| formula | heat capacity [J/(mol K)], experimental |
|---|---|
| Mg2SiO4 (Pnma, forsterite, 298.15 K) | 119 |
| Fe0.95O (wüstite, composition approximate, 298 K) | 48 |